Laboratory data

Q: What band gap has been measured for CdTe (F-43m, zinc blende)?
A: 1.57 eV.

Q: What band gap has been measured for Bi2Se3 (R-3m)?
A: 0.29 eV.

Task: give the experimental result for CdTe (n-type).
Answer: band gap 1.5 eV

Task: give the experimental result for GaSb (extrapolated to 0 K from temperature-dependence fit, 0 K).
Answer: band gap 0.81 eV

Q: What band gap has been measured for AgIn5S8 (Pt-loaded photocatalyst)?
A: 1.8 eV.

Task: give the experimental result for Sb2Se3 (Pnma, indirect).
Answer: band gap 1.03 eV

Q: What band gap has been measured for MoSe2 (2H, bilayer)?
A: 1.46 eV.

Q: What band gap has been measured for SnS?
A: 1.1 eV.

Q: What band gap has been measured for TiO2 (P42/mnm, rutile, in the basal plane)?
A: 3.04 eV.

Task: give the experimental result for ZnTe (direct, 300 K).
Answer: band gap 2.3 eV

Task: give the experimental result for ZnO (film, hexagonal, electrodeposited, annealed in air at 500 C, 298 K).
Answer: band gap 3.27 eV

Q: What band gap has been measured for CuCl?
A: 3.35 eV.

Q: What band gap has been measured for C60 (threshold for separated electron-hole pair, photoemission and inverse photoemission)?
A: 2.6 eV.

Q: What band gap has been measured for CdSb (lightly doped, 300 K)?
A: 0.5 eV.

Task: give the experimental result for NiO (film, n-type, sputtered with 7.4% O2).
Answer: band gap 4.17 eV

Q: What band gap has been measured for GaN (P63mc, wurtzite, direct, 298 K)?
A: 3.34 eV.